{"formula": "Co0.65Ni0.26Cr0.09 (for Co, 1373 to 1623 K)", "source": "experimental", "activation energy of diffusion [kcal/mol]": 72.1}
{"formula": "Th (β, chemical diffusion, 100-400 ppm C, for C, 1713 to 1953 K)", "source": "experimental", "activation energy of diffusion [kcal/mol]": 27}
{"formula": "Th (polycrystal, β, for Nb, 1643 to 1938 K)", "source": "experimental", "activation energy of diffusion [kcal/mol]": 48.2}
{"formula": "Na2Al2Si3O10(H2O)2 (natrolite, water diffusion near saturation, for H2O)", "source": "experimental", "activation energy of diffusion [kcal/mol]": 15}
{"formula": "Zr (polycrystal, β, second of two listed Arrhenius terms, for Ce, 1153 to 1873 K)", "source": "experimental", "activation energy of diffusion [kcal/mol]": 74.1}
{"formula": "Au (polycrystal, for Ni, 975 to 1261 K)", "source": "experimental", "activation energy of diffusion [kcal/mol]": 42}
{"formula": "Ag0.972Sn0.028 (polycrystal, for Ag, 973 to 1123 K)", "source": "experimental", "activation energy of diffusion [kcal/mol]": 38.6}
{"formula": "Fe (α and δ, 500-850 C and 1410-1470 C combined, for N, 773 to 1743 K)", "source": "experimental", "activation energy of diffusion [kcal/mol]": 18.9}